Reported measurements

By experiment, one obtains for EuRh2 (153Eu 97-keV transition, relative to Eu2O3, for Eu, 4.2 K) an isomer shift of -1.8 mm/s.